Q: What cohesive energy has been measured for FeF2?
A: 4.3 eV per atom.

Q: What cohesive energy has been measured for CuGaSe2 (heat of atomization)?
A: 3.5 eV per atom.

Q: What cohesive energy has been measured for SnO (tetragonal, 0 K)?
A: 4.3 eV per atom.

Task: give the experimental result for Be.
Answer: cohesive energy 3.4 eV per atom

Q: What cohesive energy has been measured for Ag (heat of sublimation)?
A: 3 eV per atom.

Task: give the experimental result for Al (Fm-3m, fcc).
Answer: cohesive energy 3.4 eV per atom

Q: What cohesive energy has been measured for Mg (heat of sublimation at 25 C, 298 K)?
A: 1.6 eV per atom.

Q: What cohesive energy has been measured for Bi (rhombohedral)?
A: 2.2 eV per atom.

Task: give the experimental result for Sn (Fd-3m, diamond).
Answer: cohesive energy 3.2 eV per atom

Q: What cohesive energy has been measured for SrBr2?
A: 3.8 eV per atom.

Task: give the experimental result for UO2 (atomization enthalpy at 298 K, from measured heats, 298 K).
Answer: cohesive energy 7.2 eV per atom

Task: give the experimental result for Mo (heat of sublimation at 300 K, 300 K).
Answer: cohesive energy 6.8 eV per atom